Experiments find that Ba0.8Sr0.2TiO3 (ceramic, tetragonal, 298 K) has a static permittivity of 1530.

Experiments find that BaTiO3 (tetragonal, approximate, along a) has a static permittivity of 4000.

Experiment gives PbNb2O6 (ceramic, orthorhombic, poled, 88.4% dense) a static permittivity of 280.

Experiments find that Y2BaCu0.25Zn0.75O5 (ceramic, at 9.95 GHz) has a static permittivity of 15.2.

Experiments find that PbTiO3 (ceramic, poled, approximate value) has a static permittivity of 200.

Experiments find that GaAs has a static permittivity of 12.88.

Experiments find that KF (Fm-3m, NaCl structure, 500 Hz to 20 MHz, 300 K) has a static permittivity of 5.51.

Experiment gives HfO2 (film, approximate value) a static permittivity of 22.

Experiments find that NH4H2PO4 (constant strain (clamped), in the basal plane) has a static permittivity of 55.

Experiment gives Gd2O3 (approximate value) a static permittivity of 18.

Experiments find that MnCO3 (rhodochrosite) has a static permittivity of 6.8.

Experiment gives Ga2O3 (C2/m, β, along perpendicular to (100), 298 K) a static permittivity of 10.2.